Laboratory data

As measured, Zr (Im-3m, polycrystal, β, higher-energy term of two listed, for Mo, 1173 to 1908 K) is found to have an activation energy of diffusion of 68.55 kcal/mol.